Reported measurements

In the laboratory, Al2O3 (ceramic, 99.5% pure substrate ceramic, 293 K) shows a thermal conductivity of 35 W/(m K).

In the laboratory, W (673 K) shows a thermal conductivity of 126 W/(m K).

In the laboratory, Y3Al5O12 (garnet, undoped) shows a thermal conductivity of 10 W/(m K).

In the laboratory, Pb (100 K) shows a thermal conductivity of 40 W/(m K).

In the laboratory, H2O (ice, pure ice, 272 K) shows a thermal conductivity of 2.2 W/(m K).

In the laboratory, Ti2AlN (211 MAX phase, lattice part, 298 K) shows a thermal conductivity of 11 W/(m K).

In the laboratory, TiO2 (P42/mnm, rutile, 356.9 K) shows a thermal conductivity of 5.4 W/(m K).

In the laboratory, Fe (673 K) shows a thermal conductivity of 48 W/(m K).

In the laboratory, Cu2O (Pn-3m, cuprite, 163 K) shows a thermal conductivity of 7.8 W/(m K).

In the laboratory, Co0.88Ir0.12Sb3 (Im-3, skutterudite, lattice part) shows a thermal conductivity of 2.9 W/(m K).

According to lab measurements, SiO2 (amorphous, substrate) has a thermal conductivity of 1.4 W/(m K).

In the laboratory, NbC (face-centred cubic) shows a thermal conductivity of 14 W/(m K).